Experimental results

Researchers measured Ni (at 0.75-0.98 of melting point, for Ag) and found that its activation energy of diffusion is 2.89 eV.
When AgAl11O17 (β-alumina, self-diffusion of the mobile ion, for Ag) is measured, the activation energy of diffusion is 0.176 eV.
Researchers measured Ti0.95U0.05 (interdiffusion in Ti-U, for U, 1223 to 1348 K) and found that its activation energy of diffusion is 1.3009 eV.
When Al (for H, 728 to 863 K) is measured, the activation energy of diffusion is 0.47 eV.
When TiO2 (P42/mnm, rutile, for Ti, along c, 1470 to 1783 K) is measured, the activation energy of diffusion is 2.6 eV.
When Si (approximate, rounded value, for Si) is measured, the activation energy of diffusion is 4.8 eV.
Researchers measured HgTe (slow component, for Sn, 473 to 573 K) and found that its activation energy of diffusion is 0.66 eV.
When Cr (Im-3m, bcc, for Cr) is measured, the activation energy of diffusion is 4.51 eV.
When (Fe2O3)55(MnO)26(ZnO)19 (spinel, extrinsic, migration energy only, independent of vacancy density, for Fe) is measured, the activation energy of diffusion is 1.5 eV.
When Li2SO4 (fcc, for Tl) is measured, the activation energy of diffusion is 0.19 eV.
When Ag (dilute Ag-Au alloy, for Au) is measured, the activation energy of diffusion is 2.0946 eV.
When Fe (Fm-3m, fcc, for Mn) is measured, the activation energy of diffusion is 2.9271 eV.
When Si (for Li) is measured, the activation energy of diffusion is 0.66 eV.
When Ta (Im-3m, bcc, self-diffusion, sum of vacancy formation and migration energies, for Ta) is measured, the activation energy of diffusion is 4.25 eV.
Researchers measured ZrC0.85 (for C, 2473 to 3073 K) and found that its activation energy of diffusion is 5.3772 eV.
When ZnO (effective diffusivity, Zn-rich conditions, for Li) is measured, the activation energy of diffusion is 0.98 eV.
Researchers measured TiCuH0.94 (from T2 and T1D relaxation times, for H) and found that its activation energy of diffusion is 0.8 eV.
Researchers measured KF (only one region observed, trapping at vacancies likely, for Ar) and found that its activation energy of diffusion is 1.8 eV.
Researchers measured LiNbO3 (z-cut, y-propagating waveguide, perpendicular to surface, for Ti, along c) and found that its activation energy of diffusion is 3.11 eV.
Researchers measured Ag (self-diffusion, for Ag) and found that its activation energy of diffusion is 1.97 eV.
Researchers measured Al (chemical diffusion, 0.3-2.2 at.% Mg alloys, for Mg) and found that its activation energy of diffusion is 1.3963 eV.
Researchers measured Au (for Au, 1023 to 1298 K) and found that its activation energy of diffusion is 1.9644 eV.
Researchers measured Ge (for Bi, 923 to 1123 K) and found that its activation energy of diffusion is 2.57 eV.
When Ce (δ (bcc), for Ce) is measured, the activation energy of diffusion is 0.93 eV.
When PbSe (1e+18 carriers per cm³, for Zn) is measured, the activation energy of diffusion is 2.1 eV.
Researchers measured LiF (lower-temperature range, for Li, 633 to 833 K) and found that its activation energy of diffusion is 0.71 eV.
When Fe (Fm-3m, fcc, for Ni) is measured, the activation energy of diffusion is 2.7753 eV.
When Si (intrinsic Si, singly positive vacancy component, for Si) is measured, the activation energy of diffusion is 5.09 eV.
Researchers measured NaCl (simultaneous with Co, bent profiles, for Sr, 873 to 1023 K) and found that its activation energy of diffusion is 1.36 eV.
When Si (film, relaxed MBE layer, for B, 1073 to 1173 K) is measured, the activation energy of diffusion is 2.68 eV.
When Cu (polycrystal, for Ag) is measured, the activation energy of diffusion is 2 eV.
When Si (N dimer, for N) is measured, the activation energy of diffusion is 2.8 eV.